Laboratory data

By experiment, one obtains for Co (at 886 nm, along c) a refractive index of 3.37.
By experiment, one obtains for TiO2 (P42/mnm, at 589 nm, rutile, greatest principal value) a refractive index of 2.908.
By experiment, one obtains for SiO2 (at 589 nm, low quartz (β-quartz in source's naming), in the basal plane) a refractive index of 1.5442.
Measurements on KMgCl3(H2O)6 (Pnna, at 589 nm, carnallite, middle principal value) yield a refractive index of 1.475.
Measurements on Na3HP2O6(H2O)9 (at 671 nm, least principal value) yield a refractive index of 1.4622.
By experiment, one obtains for ZnO (wurtzite, wavelength within 546-633 nm, in the basal plane) a refractive index of 2.
Measurements on Ca(UO2)(CO3)2(H2O)3 (at 589 nm, metazellerite, mean index) yield a refractive index of 1.626.
By experiment, one obtains for ZnO (at 1058 nm, hexagonal, along c) a refractive index of 1.955.
By experiment, one obtains for SiO2 (amorphous, at 3000 nm, fused quartz) a refractive index of 1.42.
By experiment, one obtains for KHCO3 (P21/c, at 589 nm, monoclinic, middle principal value) a refractive index of 1.482.
By experiment, one obtains for As2O3 (film, wavelength below 1 um) a refractive index of 1.75.
Measurements on H2O (at 589.3 nm, ice, hexagonal, in the basal plane, 268.65 to 272.15 K) yield a refractive index of 1.3091.
By experiment, one obtains for CdTe (film, at 400 nm) a refractive index of 3.9.
By experiment, one obtains for Ba2Ce(CO3)3F (at 589 nm, greatest principal value) a refractive index of 1.728.
By experiment, one obtains for CaSiO3 (at 589 nm, parawollastonite, least principal value) a refractive index of 1.618.
By experiment, one obtains for Rb2Cd(SO4)2(H2O)6 (at 589 nm, least principal value, 298 K) a refractive index of 1.4798.
Measurements on GaAs (at 546.1 nm) yield a refractive index of 3.923.
Measurements on InAs (at the band-gap energy) yield a refractive index of 3.52.
By experiment, one obtains for Mg(UO2)2(PO4)2(H2O)8 (at 589 nm, saléeite, middle principal value) a refractive index of 1.57.
By experiment, one obtains for K2Mg(SO4)2(H2O)6 (P21/c, at 589 nm, picromerite, greatest principal value) a refractive index of 1.472.
Measurements on Ca(UO2)2(PO4)2(H2O)10 (I4/mmm, at 589 nm, autunite, in the basal plane) yield a refractive index of 1.577.
By experiment, one obtains for KTa0.65Nb0.35O3 (at 632.8 nm, perovskite, 285 to 310 K) a refractive index of 2.29.
By experiment, one obtains for PbTe (film, approximate, at midpoint of transparency range) a refractive index of 5.5.
Measurements on Mg3Si2O5(OH)4 (Cm, at 589 nm, antigorite, middle principal value) yield a refractive index of 1.566.
Measurements on LiNbO3 (at 600 nm, rhombohedral perovskite, along c, 298 K) yield a refractive index of 2.208.
By experiment, one obtains for TiO2 (at 4300 nm) a refractive index of 2.45.
By experiment, one obtains for NH4Pr(SO4)2(H2O)4 (n_y of biaxial crystal) a refractive index of 1.545.
By experiment, one obtains for BaF2 (long-wavelength electronic limit n_inf, extrapolated) a refractive index of 1.4663.
By experiment, one obtains for BaCl2 (at 589 nm, α, monoclinic, least principal value) a refractive index of 1.7303.
By experiment, one obtains for Si3N4 (P63, polycrystal, β, in the basal plane) a refractive index of 2.02.
By experiment, one obtains for PbTe (film, infrared, hot substrate) a refractive index of 5.5.
Measurements on Ca4Al8Si16O48(H2O)16 (at 589 nm, laumontite, least principal value) yield a refractive index of 1.508.